Laboratory data

| formula | density [kg/m³], measured |
|---|---|
| LaC2 | 5290 |
| HgCr2O4 (cubic F) | 7540 |
| As (gray, rhombohedral, 293 K) | 5720 |
| Mo (Im-3m, bcc, drawn wire, 0.05 mm diameter) | 10200 |
| Ce (γ) | 6710 |
| W | 19200 |
| As (rhombohedral) | 5780 |
| W2O | 14800 |
| Mn (298 K) | 7320 |
| Ar (solid, 70 K) | 1660 |
| OsO4 (298 K) | 4900 |
| Nd (293 K) | 7060 |
| (NH3OH)NO3 (solid) | 1830 |
| Tl (200 K) | 12000 |
| MgFe2Ti3O10 (Cmcm, kennedyite) | 4070 |
| Al (rolled) | 2710 |
| Y6WO12 (Fm-3m) | 6000 |
| CaO (1250 K) | 3230 |
| ZnV2O6 (C2) | 4350 |
| ThSi2 (I41/amd, ThSi2 type) | 7790 |
| Au (wrought) | 19300 |
| Er (100 K) | 9100 |
| Zn (cast, 298 K) | 7130 |
| Dy (polycrystal, 100 K) | 8580 |
| S (P21/c, β (monoclinic S8), 293 K) | 1960 |
| Cu (cast-rolled, average, 298 K) | 8910 |
| Se (grey) | 4810 |
| Ge (293 K) | 5360 |
| Se (amorphous, red amorphous, 295 K) | 4200 |
| Al2O3 (sapphire) | 3960 |
| Zr0.67Y0.6Pr0.06O2.33 (Fm-3m, cubic fluorite) | 5540 |
| Au (cast-hammered, average, 298 K) | 19300 |